Measured properties

- MoS2 (monolayer, 2p, P-doped, for S): core-level binding energy (measured) 161.9 eV
- ZnO (film, O 1s, PLD film on quartz, C 1s at 284.8 eV, for O): core-level binding energy (measured) 530.4 eV
- Ti2O3 (Ti 2p3/2, for Ti): core-level binding energy (measured) 457.6 eV
- Dy (4d, doublet not resolved, for Dy): core-level binding energy (measured) 153.6 eV
- Cu2S (2p3/2, for Cu): core-level binding energy (measured) 932.3 eV
- CdO (4d, for Cd): core-level binding energy (measured) 11 eV
- LiF (1s, for F): core-level binding energy (measured) 688 eV
- Ge (M4,5 (3d), for Ge): core-level binding energy (measured) 29 eV
- Lu (5p1/2, for Lu): core-level binding energy (measured) 33.5 eV
- Ni (2p3/2, for Ni, 298 K): core-level binding energy (measured) 852.7 eV
- K2HgI4 (powder, 2p3/2, relative to vacuum, charging-corrected with C 1s = 290.0 eV, for K): core-level binding energy (measured) 298 eV
- ZnCO3 (R-3c, smithsonite, 2p3/2, for Zn): core-level binding energy (measured) 1021.8 eV
- Pb (4s, for Pb): core-level binding energy (measured) 894 eV
- Tm (5s1/2, for Tm): core-level binding energy (measured) 51 eV
- W (4f7/2, for W): core-level binding energy (measured) 31 eV
- Au (4f7/2, Fermi level reference, for Au): core-level binding energy (measured) 84.07 eV